Some typical values of the band gap are 0 eV for Pb3Th and 0 eV for RhSi3Th.